{"formula": "Yb13Zn58 (P63mc, powder, Gd13Zn58 type)", "source": "experimental", "unit cell": "a = 14.32 Å, c = 14.15 Å"}
{"formula": "ZnIn2S4 (polytype IIIc)", "source": "experimental", "unit cell": "c = 37.02 Å"}
{"formula": "CoVSb (half-Heusler)", "source": "experimental", "unit cell": "a = 5.801 Å"}
{"formula": "Cu3Au (Pm-3m, powder, ordered, chemically ordered)", "source": "experimental", "unit cell": "a = 3.754 Å"}
{"formula": "Pb9Sb22S42 (zinkenite, hexagonal)", "source": "experimental", "unit cell": "c = 8.64 Å"}
{"formula": "Ca7Mg(SiO4)4 (bredigite, P2nn setting)", "source": "experimental", "unit cell": "a = 10.909 Å, b = 18.34 Å, c = 6.739 Å"}
{"formula": "Sr6Sb6S17", "source": "experimental", "unit cell": "b = 15.35 Å"}
{"formula": "La2CuO4 (orthorhombic distorted K2NiF4 type)", "source": "experimental", "unit cell": "c = 13.15 Å"}